{"formula": "BaPrFe2O6 (oxygen-deficient (O6-δ), average including chemical expansion, 298 to 1073 K)", "source": "lab-measured", "linear thermal expansion coefficient [10⁻⁶/K]": 17.2}
{"formula": "Pb (face-centered cubic, 293 K)", "source": "lab-measured", "linear thermal expansion coefficient [10⁻⁶/K]": 29.1}
{"formula": "Al2O3 (in the basal plane, 1873 K)", "source": "lab-measured", "linear thermal expansion coefficient [10⁻⁶/K]": 10.7}
{"formula": "Pr (P63/mmc, α, double close-packed hexagonal, polycrystalline average, 297 K)", "source": "lab-measured", "linear thermal expansion coefficient [10⁻⁶/K]": 6.7}